PbBi2Te3S (incongruent) by measurement -> melting point 575 °C
Cu2GeS3 (ZnS type) by measurement -> melting point 948 °C
Al2O3 (α) by measurement -> melting point 2045 °C
PbBi4S7 (cannizzarite (bonchevite)) by measurement -> melting point 750 °C
Be by measurement -> melting point 1283 °C
FeBe2 by measurement -> melting point 1480 °C
ZrC (fcc metal lattice) by measurement -> melting point 3472 °C
KI by measurement -> melting point 693 °C
In2O3 by measurement -> melting point 1912 °C
Ag8SiS6 by measurement -> melting point 959 °C
PbO (β (orthorhombic)) by measurement -> melting point 900 °C
Gd(NO3)3(H2O)5 by measurement -> melting point 92 °C
AgI by measurement -> melting point 554 °C
NaBO3(H2O)4 (triclinic, incongruent, dissolves in own hydration water) by measurement -> melting point 63 °C
Th (beta, bcc) by measurement -> melting point 1750 °C
NbC (cubic (A1)) by measurement -> melting point 3500 °C
CdNd2Te4 (rhombohedral, incongruent) by measurement -> melting point 1130 °C
Mg12La by measurement -> melting point 640 °C
Ag0.943Au0.057 (melting point or solidus) by measurement -> melting point 965 °C
Pt0.908Ru0.092 (liquidus) by measurement -> melting point 1795 °C
PuF4 (monoclinic) by measurement -> melting point 1037 °C
HI(H2O)2 by measurement -> melting point -43 °C
Bi (rhombohedral) by measurement -> melting point 271.3 °C
CaMgSi2O6 (diopside, synthetic) by measurement -> melting point 1391 °C